{"formula": "SrZrO3 (Pm-3m, cubic perovskite, 1500 K)", "source": "measured", "unit cell": "a = 4.16 Å"}
{"formula": "NpCl4 (I41/amd, ThCl4 type, body-centred tetragonal)", "source": "measured", "unit cell": "a = 8.25 Å, c = 7.46 Å"}
{"formula": "Co2Hf (Fd-3m, C15 Cu2Mg type)", "source": "measured", "unit cell": "a = 6.918 Å"}
{"formula": "Ba2InBiO6 (I4/mcm)", "source": "measured", "unit cell": "a = 5.978 Å, c = 8.475 Å"}
{"formula": "AgGaSe2", "source": "measured", "unit cell": "a = 5.96 Å"}
{"formula": "Ga (orthorhombic)", "source": "measured", "unit cell": "a = 4.51 Å, b = 7.64 Å, c = 4.51 Å"}
{"formula": "Se (α-Se monoclinic)", "source": "measured", "unit cell": "a = 9.064 Å, b = 9.072 Å"}
{"formula": "Mo0.15Rh0.85 (P63/mmc, hcp, Rh-side limit of homogeneity range)", "source": "measured", "unit cell": "a = 2.712 Å"}
{"formula": "Te (hexagonal, 300 K)", "source": "measured", "unit cell": "a = 4.447 Å, c = 5.915 Å"}
{"formula": "Y6FeGe2S14 (hexagonal)", "source": "measured", "unit cell": "c = 5.79 Å"}
{"formula": "MnO2 (powder, ramsdellite)", "source": "measured", "unit cell": "a = 9.273 Å, b = 2.866 Å, c = 4.533 Å"}
{"formula": "Cu (Fm-3m, fcc, not marked as room temperature, probably low temperature)", "source": "measured", "unit cell": "a = 3.603 Å"}
{"formula": "BeSe (cF8)", "source": "measured", "unit cell": "a = 5.14 Å"}
{"formula": "NH4HSO4 (triclinic, below -119 C)", "source": "measured", "unit cell": "a = 14.24 Å, b = 4.56 Å, c = 15.15 Å"}
{"formula": "LuBa2Cu3O7 (orthorhombic 1-2-3)", "source": "measured", "unit cell": "a = 3.802 Å, b = 3.87 Å, c = 11.645 Å"}
{"formula": "SiO2 (high quartz, 848 K)", "source": "measured", "unit cell": "a = 4.999 Å, c = 5.457 Å"}
{"formula": "Na2BNH6 (cubic, approximate value, phase found at 190 C)", "source": "measured", "unit cell": "a = 4.7 Å"}
{"formula": "(NH4)3W2Cl9", "source": "measured", "unit cell": "a = 7.16 Å, c = 16.17 Å"}
{"formula": "La0.65Sr0.35MnO3 (rhombohedral perovskite, hexagonal axes)", "source": "measured", "unit cell": "a = 5.503 Å, c = 13.367 Å"}
{"formula": "Si3N4 (β)", "source": "measured", "unit cell": "a = 7.606 Å"}
{"formula": "ZnTe (300 K)", "source": "measured", "unit cell": "a = 6.102 Å"}
{"formula": "Be(BH4)2 (tetragonal)", "source": "measured", "unit cell": "a = 13.59 Å"}
{"formula": "ReP4 (orthorhombic, 298 K)", "source": "measured", "unit cell": "a = 6.227 Å, b = 9.231 Å, c = 10.854 Å"}
{"formula": "Y6Cu8Ge8 (Gd6Cu8Ge8 type)", "source": "measured", "unit cell": "a = 13.92 Å, b = 6.65 Å, c = 4.19 Å"}